Researchers measured Cd (hcp, 6 nearest neighbours, for Cd-Cd) and found that its bond length is 2.97 Å.

When CaLu2O4 (Pnma, CaFe2O4 type, for Ca-O) is measured, the bond length is 2.44 Å.

When LiCl (Fm-3m, NaCl type (B1), for Li-Cl) is measured, the bond length is 2.566 Å.

When Al2O3 (R-3c, corundum, shorter of two distances, for Al-O) is measured, the bond length is 1.86 Å.

When U(Ni0.75Cu0.25)2Ge2 (I4/mmm, ThCr2Si2 type, for U-(Ni,Cu)) is measured, the bond length is 3.182 Å.

When Ga2Se3 (defect ZnS type, for Ga-Se) is measured, the bond length is 2.351 Å.

When KCo(Au(CN)2)3 (P312, for K-N) is measured, the bond length is 2.95 Å.

Researchers measured AlAs (four-coordinate structure, for Al-As) and found that its bond length is 2.45 Å.

When Ni2SiO4 (Fd-3m, spinel, octahedral site, for Ni-O) is measured, the bond length is 2.063 Å.

When Ti2O3 (R-3c, Al2O3 type (corundum), mean distance, six-coordinate metal, for Ti-O) is measured, the bond length is 2.05 Å.

Researchers measured H2SO4 (S-O to oxygen without H, for S-O) and found that its bond length is 1.426 Å.

Researchers measured NH4HSO4 (P21/c, I, monoclinic, S(1)-O(4), protonated oxygen, for S-O) and found that its bond length is 1.546 Å.

Researchers measured PuZn2 (Fd-3m, Cu2Mg type, Zn-rich limit, for Pu-Pu) and found that its bond length is 3.354 Å.

When CdBr2 (R-3m, CdCl2 type, for Cd-Br) is measured, the bond length is 2.76 Å.

When UPtGa5 (shortest U-U distance, for U-U) is measured, the bond length is 4.341 Å.

When S2N2(SbCl5)2 (I-42d, for S-N) is measured, the bond length is 1.62 Å.

When ICl2SbCl6 (within ICl2+ cation, shorter bond, for I-Cl) is measured, the bond length is 2.29 Å.

When Ni12P5 (tI34, for Ni-P) is measured, the bond length is 2.21 Å.

When W (Pm-3n, A15, for W-W) is measured, the bond length is 2.519 Å.

Researchers measured Ca0.9Li0.13Ge1.97 (P63mc, stacking variant of CaSi2 type, for Ge-Ge) and found that its bond length is 2.53 Å.

When Si (for Si-Si) is measured, the bond length is 2.35 Å.

When MnO(OH) (groutite, shortest of several Mn-O distances, for Mn-O) is measured, the bond length is 1.896 Å.

When LiH3(SeO3)2 (Pc, Li-O(6), for Li-O, 298 K) is measured, the bond length is 2.187 Å.

When K2PtBr6 (Fm-3m, J1_1 type, for K-Br) is measured, the bond length is 3.64 Å.